Laboratory data

Q: What unit cell has been measured for MgCr2O4 (Fd-3m, spinel, 298 K)?
A: a = 8.338 Å.

Q: What unit cell has been measured for Mo2C (Fm-3m, 298 K)?
A: a = 4.155 Å.

Task: give the experimental result for TbO2 (Fm-3m, fluorite, 298 K).
Answer: unit cell a = 5.213 Å

Q: What unit cell has been measured for Tl0.6LaSrCu1.4O5 (P4/mmm, powder, TlBa2CuO5 type, nominal composition)?
A: a = 3.771 Å, c = 8.853 Å.

Task: give the experimental result for Gd3Ga5O12 (Ia-3d, garnet).
Answer: unit cell a = 12.383 Å

Q: What unit cell has been measured for Ni3Sn4 (Ni3Sn4 type, in Ni-P-Sn sample annealed at 200 °C)?
A: b = 4.06 Å.

Task: give the experimental result for KFeF4 (orthorhombic, 298 K).
Answer: unit cell b = 7.76 Å

Task: give the experimental result for Sr(Zn0.33Nb0.67)O3 (hexagonal ordered Ba(Sr0.33Ta0.67)O3 type perovskite).
Answer: unit cell a = 5.66 Å, c = 6.95 Å

Q: What unit cell has been measured for LaRhIn (P-62m, Fe2P type)?
A: a = 7.61 Å, c = 4.129 Å.

Q: What unit cell has been measured for MnU6 (tI28)?
A: a = 10.29 Å, c = 5.24 Å.

Q: What unit cell has been measured for CuNd3SiS7 (hexagonal)?
A: c = 5.725 Å.

Q: What unit cell has been measured for Ba(Fe0.5Re0.5)O3 (Fm-3m, (NH4)3FeF6 type ordered perovskite)?
A: a = 8.05 Å.

Task: give the experimental result for DyInAu2 (Im-3m, powder, W type, disordered cubic subcell, annealed at 500 C).
Answer: unit cell a = 3.449 Å

Q: What unit cell has been measured for Sc2CrIr5B2 (P4/mbm, Ti3Co5B2 type, 298 K)?
A: a = 9.373 Å, c = 3.064 Å.

Task: give the experimental result for Gd1.14Fe4B4 (P42/n, full superstructure period, 298 K).
Answer: unit cell c = 113.73 Å

Q: What unit cell has been measured for P4S5?
A: a = 6.41 Å, b = 10.94 Å, c = 6.69 Å.

Q: What unit cell has been measured for CaCO3 (powder, aragonite, precipitated at 50 C, no additive)?
A: a = 4.963 Å, b = 7.953 Å, c = 5.758 Å.

Q: What unit cell has been measured for Cu2Se (Fm-3m, α, antifluorite)?
A: a = 5.84 Å.

Task: give the experimental result for SmOF (cubic fluorite-like).
Answer: unit cell a = 5.519 Å

Task: give the experimental result for ThFe10V2 (I4/mmm, ThMn12 type).
Answer: unit cell a = 8.583 Å, c = 4.775 Å

Task: give the experimental result for Er6MnGe2S14 (hexagonal).
Answer: unit cell c = 5.8 Å

Task: give the experimental result for Rb3FeCl5 (tetragonal, Cs3CoCl5 type).
Answer: unit cell a = 8.794 Å, c = 14.14 Å

Q: What unit cell has been measured for TlAlSiO4 (ABW zeolite)?
A: b = 9.396 Å, c = 5.404 Å.

Q: What unit cell has been measured for K0.5Bi0.5TiO3 (cubic perovskite, above 410 C)?
A: a = 3.95 Å.